Measured properties

compound	piezoelectric coefficient e33 (experimental) [C/m²]
(Pb(Zn0.3333Nb0.6667)O3)0.92(PbTiO3)0.08 (poled along pseudocubic [001])	15.4